Values from experiment

[measured] Sm(OH)MoO4 (monoclinic, hydrothermally grown): unit cell = a = 5.33 Å, b = 12.54 Å, c = 6.81 Å
[measured] Cu3P (P-3c1, D0_21): unit cell = a = 6.94 Å, c = 7.14 Å
[measured] SiO2 (α-tridymite, orthorhombic): unit cell = a = 8.74 Å, b = 5.04 Å, c = 8.24 Å
[measured] Mn0.8Cu0.2 (γ (tetragonal, fct), 4.2 K): unit cell = a = 3.76 Å, c = 3.63 Å
[measured] CdAl2S4 (tetragonal): unit cell = c = 10.3 Å
[measured] YBa2Cu2.7Al0.3O6.99 (tetragonal 1-2-3): unit cell = a = 3.86 Å, c = 11.67 Å
[measured] NiAs2 (orthorhombic): unit cell = a = 5.75 Å, b = 5.82 Å, c = 11.42 Å
[measured] CsSH (CsCl type): unit cell = a = 4.29 Å
[measured] Ta0.75Os0.25 (P42/mnm, sigma, 75 at.% Ta alloy): unit cell = a = 9.93 Å, c = 5.19 Å
[measured] BaTiO3 (Pm-3m, ceramic, cubic perovskite): unit cell = a = 4.01 Å
[measured] Ca2Mg5Si8O22(OH)2 (tremolite, monoclinic): unit cell = a = 9.8 Å, b = 17.9 Å, c = 5.28 Å
[measured] LaCo12B6 (R-3m, SrNi12B6 type, 298 K): unit cell = a = 9.53 Å, c = 7.51 Å
[measured] Pb2Dy8Si6O26 (apatite): unit cell = a = 9.47 Å, c = 6.87 Å
[measured] Na2Fe6Al(PO4)6 (ferrobobfergusonite): unit cell = a = 12.72 Å, b = 12.38 Å, c = 10.93 Å
[measured] V5Si3 (tetragonal): unit cell = a = 9.43 Å, c = 4.76 Å
[measured] CdY4S7 (monoclinic): unit cell = a = 12.7 Å
[measured] TiO2 (I41/amd, film, anatase, on TiN deposited at 350 C): unit cell = a = 3.78 Å, c = 9.35 Å
[measured] Mn (film, body-centered tetragonal, epitaxially strained on Fe(001)): unit cell = c = 3.23 Å
[measured] Ca(VO)Si4O10(H2O)4 (pentagonite): unit cell = a = 10.3 Å, b = 13.99 Å, c = 8.89 Å
[measured] Ba2ErIrO6 (P63/mmc, hexagonal BaTiO3 type): unit cell = a = 5.91 Å, c = 14.6 Å
[measured] UGa2 (P6/mmm, powder, AlB2 type, powder prepared from an ingot, 298 K): unit cell = a = 4.21 Å, c = 4.02 Å
[measured] MgO (powder, 294 K): unit cell = a = 4.21 Å
[measured] NaOH (powder, α, 298 K): unit cell = a = 3.4 Å, b = 3.4 Å, c = 11.39 Å
[measured] Mg3Al4Si3BeO16 (surinamite-1M): unit cell = a = 9.63 Å, b = 11.38 Å, c = 9.92 Å